composition & method & effective paramagnetic moment [μB] \\
\hline
Pr0.4Dy0.6Al2 (average over both rare earths) & experiment & 8.52 \\
UAl2 (high-temperature Curie-Weiss fit, for U) & experiment & 3.1 \\
FeS (P63/mmc, NiAs type, for Fe) & experiment & 5.25 \\
NdOs4As12 (high-temperature fit, for Nd) & experiment & 3.52 \\
PrBa2Cu3O7 (Pmmm, powder, orthorhombic, oxygen partly redistributed to O(5) site, for Pr) & experiment & 2.975 \\
ErCu2Ge2 (for Er) & experiment & 10.7 \\
AlDyNi (P-62m, polycrystal, Fe2P type, for Dy) & experiment & 10.88 \\
Tb2(SO4)3(H2O)8 (from room-temperature susceptibility, Curie law without Weiss constant, for Tb, 298 K) & experiment & 9 \\
Er2(SO4)3(H2O)8 (mean moment, for Er, 300 K) & experiment & 9.434 \\
Ce3Ga2 (fit above about 73 K, for Ce) & experiment & 2.74 \\
PrN (Fm-3m, NaCl type, for Pr) & experiment & 3.57 \\
DyAl2 (Fd-3m, C15, for Dy) & experiment & 9.7 \\
UGe2 (orthorhombic, Curie-Weiss fit above 450 K, for U, along [100], 450 to 800 K) & experiment & 3 \\
Cs2CoCl4 (for Co, along principal axis 2, 83.8 K) & experiment & 4.37 \\
UPTe (I4/mmm, UGeTe type, for U) & experiment & 3.2 \\
CoS (P63/mmc, NiAs type, for Co) & experiment & 1.7 \\
CoCl2(H2O)6 (for Co, 300 K) & experiment & 4.82 \\
CeCu4Al (P6/mmm, CaCu5 type, for Ce) & experiment & 2.26 \\
NpC (for Np) & experiment & 3.2 \\
NiBr2(NH3)2 (for Ni) & experiment & 3.29 \\
PrBa2Cu3O6.4 (ceramic, tetragonal, modified Curie-Weiss fit above 40 K, for Pr) & experiment & 3.1 \\
Gd3Al2 (polycrystal, for Gd) & experiment & 8.3 \\
CrF4 (amorphous, for Cr, 294 K) & experiment & 3.02 \\
ErBa2Cu3O6.5 (superconducting, Tc 72 K, oxygen content approximate, fit above 100 K, for Er) & experiment & 8.5 \\
K2ReCl6 (room temperature moment, for Re, 298 K) & experiment & 3.72 \\
Os(NH3)6Cl3 (for Os, 300 K) & experiment & 1.81 \\
Cs2OsCl6 (for Os, 298 K) & experiment & 1.66 \\
Gd2O3 (from room-temperature susceptibility, Curie law without Weiss constant, for Gd, 298 K) & experiment & 7.46 \\
CsTi(SO4)2(H2O)12 (for Ti, 289 K) & experiment & 1.79 \\
Mn0.03Pd0.77Si0.20 (amorphous, dilute 3d impurity, x about 0.03, for Mn) & experiment & 5.7 \\
La12Fe57.5As41 (field parallel to ac plane, fit 150-300 K, for Fe) & experiment & 1.13 \\
PrO2 (Curie-Weiss, with Weiss constant, for Pr) & experiment & 2.74 \\